{"formula": "Er3Fe5O12 (along [111], 298 K)", "source": "experimental", "saturation magnetostriction [10⁻⁶]": -5}
{"formula": "Y3Fe4GaO12 (garnet, along [111])", "source": "experimental", "saturation magnetostriction [10⁻⁶]": -1}
{"formula": "Fe18.5Ni78.5Cr3 (polycrystal)", "source": "experimental", "saturation magnetostriction [10⁻⁶]": 3}
{"formula": "Fe2O3 (R-3c, hematite, approximate, along [111], 298 K)", "source": "experimental", "saturation magnetostriction [10⁻⁶]": 2}
{"formula": "Fe (alpha, along [111])", "source": "experimental", "saturation magnetostriction [10⁻⁶]": -21}
{"formula": "Ti0.10Fe2.90O4 (along [100], 173 K)", "source": "experimental", "saturation magnetostriction [10⁻⁶]": 8}
{"formula": "Y3Fe4.52Sc0.48O12 (garnet, along [111], 300 K)", "source": "experimental", "saturation magnetostriction [10⁻⁶]": -1.4}
{"formula": "Ni (purity above 98%)", "source": "experimental", "saturation magnetostriction [10⁻⁶]": -37}
{"formula": "Fe3O4 (magnetite, along [111], 290 K)", "source": "experimental", "saturation magnetostriction [10⁻⁶]": 78}
{"formula": "Y3Fe5O12 (Ia-3d, garnet, along [111], 298 K)", "source": "experimental", "saturation magnetostriction [10⁻⁶]": -2.4}
{"formula": "Dy (hexagonal single-crystal coefficient lambda(gamma,2), 0 K value from data to 4.2 K, in the basal plane, 0 K)", "source": "experimental", "saturation magnetostriction [10⁻⁶]": 9400}
{"formula": "Ni3Mn (ordered, along [100], 80 K)", "source": "experimental", "saturation magnetostriction [10⁻⁶]": -13.5}
{"formula": "Fe (along [100])", "source": "experimental", "saturation magnetostriction [10⁻⁶]": 19}
{"formula": "Fe0.83Ga0.17 (polycrystal, zone-melted 10 mm rod, along rod axis, good <001> texture, 25 MPa compressive prestress, approximate)", "source": "experimental", "saturation magnetostriction [10⁻⁶]": 285}
{"formula": "Ni (polycrystal, longitudinal, best value at saturation)", "source": "experimental", "saturation magnetostriction [10⁻⁶]": -34}
{"formula": "Fe3O4 (Fd-3m, spinel, along [100], 293 K)", "source": "experimental", "saturation magnetostriction [10⁻⁶]": -23}
{"formula": "Co0.599Ni0.401 (polycrystal, at 900 Oe)", "source": "experimental", "saturation magnetostriction [10⁻⁶]": 6}
{"formula": "Mg0.1Cu0.9Fe2O4 (ceramic)", "source": "experimental", "saturation magnetostriction [10⁻⁶]": -20}
{"formula": "Fe2.44Ti0.56O4 (along [111], 290 K)", "source": "experimental", "saturation magnetostriction [10⁻⁶]": 92}
{"formula": "Ni0.796Fe0.204 (cooled at 1.2 C/h, more nearly ordered, along [100], 298 K)", "source": "experimental", "saturation magnetostriction [10⁻⁶]": 8.2}
{"formula": "Fe0.81Ga0.19 (polycrystal, A2, directionally grown rod, 720 mm/h, along rod axis, medium <001> texture, no prestress)", "source": "experimental", "saturation magnetostriction [10⁻⁶]": 97}
{"formula": "Fe (polycrystal, cubic)", "source": "experimental", "saturation magnetostriction [10⁻⁶]": -7}
{"formula": "Co0.8Fe2.2O4 (Fd-3m, spinel, at 398 kA/m, along [100])", "source": "experimental", "saturation magnetostriction [10⁻⁶]": -515}
{"formula": "Fe2.69Ti0.31O4 (along [100], 290 K)", "source": "experimental", "saturation magnetostriction [10⁻⁶]": 67}
{"formula": "Fe50Ni30P14B6 (amorphous)", "source": "experimental", "saturation magnetostriction [10⁻⁶]": 17.5}
{"formula": "Fe87Al13", "source": "experimental", "saturation magnetostriction [10⁻⁶]": 30}
{"formula": "Tb0.5Zn0.5 (below Curie temperature of 180 K)", "source": "experimental", "saturation magnetostriction [10⁻⁶]": 5500}
{"formula": "Ni (fcc, along [111])", "source": "experimental", "saturation magnetostriction [10⁻⁶]": -25}
{"formula": "Fe3O4 (magnetite, 298 K)", "source": "experimental", "saturation magnetostriction [10⁻⁶]": 40}
{"formula": "Ni (along [100], 298 K)", "source": "experimental", "saturation magnetostriction [10⁻⁶]": -50}
{"formula": "Fe0.870Si0.130 (7 wt% Si, along [111])", "source": "experimental", "saturation magnetostriction [10⁻⁶]": 3}
{"formula": "Li0.5Fe2.5O4 (Fd-3m, polycrystal, spinel, 298 K)", "source": "experimental", "saturation magnetostriction [10⁻⁶]": -8}